{"formula": "SnMo6Se8", "source": "measured", "superconducting temperature [K]": 6.8}